Experimental results

Ca2Al2SiO7 (at 589 nm, tetragonal, in the basal plane) | experimental | refractive index 1.669
TiO2 (P42/mnm, at 488 nm, rutile, in the basal plane) | experimental | refractive index 2.731
Ca6Al2Si3O15(H2O)32 (at 589 nm, in the basal plane) | experimental | refractive index 1.487
Pd (at 633 nm) | experimental | refractive index 1.72